As measured, Na2SO4(H2O)10 (mirabilite, specific gravity) is found to have a density of 1.49 g/cm³.
As measured, (NH3OH)NO3 (solid, 293 K) is found to have a density of 1.84 g/cm³.
As measured, Sr(Fe0.5Ta0.5)O3 (perovskite-type) is found to have a density of 6.754 g/cm³.
As measured, Ag0.943Au0.057 is found to have a density of 11 g/cm³.
Fe3(PO4)2(H2O)8 was studied experimentally, and its density equals 2.68 g/cm³.
As measured, Ca3ZrSi2O9 (P21/c, baghdadite, synthetic) is found to have a density of 3.46 g/cm³.
As measured, Fe (electrolytic iron) is found to have a density of 7.874 g/cm³.
AlN (ceramic, 99.8% pure) was studied experimentally, and its density equals 3.26 g/cm³.